Experimental results

## LiCl (Fm-3m, sodium chloride structure)
Lab-measured results
Schottky defect formation energy: 204 kJ/mol